Experimental results

TiS2 (polycrystal, textured, intralayer shear, from faster transverse mode, in the basal plane) | measured | shear modulus 34.7 GPa
Re | measured | shear modulus 178.6 GPa
W (bcc) | measured | shear modulus 161 GPa
As2O3 (amorphous) | measured | shear modulus 4.5 GPa
Mg1.7Fe0.22H0.16SiO4 (ringwoodite (γ, spinel), aggregate from single-crystal constants, hydrous, about 1 wt.% H2O, 298 K) | measured | shear modulus 103 GPa
MgO (ceramic, density 3.506 g/cm3, 298 K) | measured | shear modulus 124.3 GPa
Al (polycrystal, commercial sheet) | measured | shear modulus 26.2 GPa
Gd3Ga5O12 (garnet, Hill average of single-crystal constants, adiabatic, 298 K) | measured | shear modulus 88.25 GPa
Pb | measured | shear modulus 7.98 GPa
CaCO3 (aragonite) | measured | shear modulus 39 GPa
Fe0.943O (cubic, Hill average from single-crystal moduli, 298 K) | measured | shear modulus 46.4 GPa
Ni | measured | shear modulus 80 GPa
W (maximum over crystal directions) | measured | shear modulus 151.4 GPa
Al (annealed) | measured | shear modulus 24.5 GPa
Sn | measured | shear modulus 18 GPa
MgSiO3 (majorite) | measured | shear modulus 88 GPa